Reported measurements

Mg2.16(Si0.3Ge0.05Sn0.65)0.98Sb0.02 (lattice part, nominal composition with excess Mg, 298 K) | experimental | thermal conductivity 2.06 W/(m K)
Si0.8Ge0.2 (GaP-doped, n-type, 1010 K) | experimental | thermal conductivity 4.3 W/(m K)
NaCl (rock salt, 273 K) | experimental | thermal conductivity 6.98 W/(m K)
Eu0.2Yb0.2Ca0.6Mg2Bi2 (P-3m1, polycrystal, CaAl2Si2 type, p-type, 200-500 nm grains with nanoprecipitates, 300 K) | experimental | thermal conductivity 1.5 W/(m K)
Si (573 K) | experimental | thermal conductivity 66 W/(m K)
Cr (273 K) | experimental | thermal conductivity 95 W/(m K)
TiN (ceramic, 373 K) | experimental | thermal conductivity 25 W/(m K)
TiO2 (P42/mnm, rutile, maximum of the curve, along c, 12 K) | experimental | thermal conductivity 2060 W/(m K)